Experimental results

formula, source, defect level above the valence band [eV]
"Si (substitutional, donor, mean of several studies, for Au)", lab-measured, 0.34
"SiC (film, 6H, deep acceptor, for boron-related D centre)", lab-measured, 0.58
"Si (shallow acceptor, for In)", lab-measured, 0.156
"ZnS (single donor (0/+), for Cr)", lab-measured, 1
"InP (acceptor, for Ge)", lab-measured, 0.21
"Si ((111) face, donor, +/0 transition, interface defect with oxide, for Si dangling bond at Si/SiO2 interface (Pb centre))", lab-measured, 0.3
"InSb (acceptor, for Zn)", lab-measured, 0.0099
"Ge (acceptor, second level, for Zn)", lab-measured, 0.1
"SiC (P63mc, 6H, acceptor, for Al, 88 K)", lab-measured, 0.28
"GaAs (acceptor, upper of two levels, semi-insulating, for Ga antisite (GaAs) related defect with trigonal symmetry)", lab-measured, 0.5
"Ge (double acceptor, first level (0/-), for Mn)", lab-measured, 0.16
"Si (acceptor, ground state to p3/2 band maximum, optical, for B)", lab-measured, 0.0441